[measured] W (273 K): Seebeck coefficient = 0.2 μV/K
[measured] Zr (473 K): Seebeck coefficient = 4.6 μV/K
[measured] Mg2Si0.4Sn0.6 (polycrystal, 1.7e+20 carriers per cm³, n-type, Sb-doped, Mg excess, 298 K): Seebeck coefficient = -132 μV/K
[measured] C (graphite, recrystallized pyrolytic graphite, type AB, along c, 298 K): Seebeck coefficient = -0.56 μV/K
[measured] Os (older Pb reference scale, 273 K): Seebeck coefficient = -4.2 μV/K
[measured] PbTe0.997I0.003 (Fm-3m, 2.3e+19 carriers per cm³, rock salt, n-type, 298 K): Seebeck coefficient = -110 μV/K
[measured] CuInSe2 (film, 1.7e+19 carriers per cm³, p-type, carrier density derived from thermopower, 315 K): Seebeck coefficient = 35.8 μV/K
[measured] Zn (hexagonal, 273 K): Seebeck coefficient = 1.9 μV/K
[measured] Sc (older Pb reference scale, 200 K): Seebeck coefficient = -16.3 μV/K
[measured] Al69.7Ni20.3Co10 (decagonal quasicrystal, along c, 298 K): Seebeck coefficient = 1.9 μV/K
[measured] ScN (8.6e+19 carriers per cm³, n-type): Seebeck coefficient = -21.2 μV/K
[measured] Nb0.99Zr0.01 (polycrystal, high-purity wire, annealed at 1000 C, 80 K): Seebeck coefficient = 2.7 μV/K
[measured] K (273 K): Seebeck coefficient = -12.9 μV/K
[measured] Sm (1000 K): Seebeck coefficient = -3 μV/K
[measured] Cr (473 K): Seebeck coefficient = 15.8 μV/K
[measured] SnS (1.7e+18 carriers per cm³, n-type, S-deficient SnS(1-x), in-plane of layers, 298 K): Seebeck coefficient = -380 μV/K
[measured] Pt (900 K): Seebeck coefficient = -15.97 μV/K
[measured] Ni (mean over range; scale has Pb near zero, 273 to 373 K): Seebeck coefficient = -20.8 μV/K
[measured] ScB2: Seebeck coefficient = -7.7 μV/K
[measured] Nb (older Pb reference scale, 300 K): Seebeck coefficient = -0.6 μV/K
[measured] NbC (298 K): Seebeck coefficient = -5.4 μV/K
[measured] Cs (Im-3m, bcc, 293.15 K): Seebeck coefficient = 0.2 μV/K
[measured] Al62.5Cu24.5Fe13 (quasicrystal, 298 K): Seebeck coefficient = 44 μV/K
[measured] CoSbS (1e+20 carriers per cm³, 2 at% Te added, n-type, 298 K): Seebeck coefficient = -198 μV/K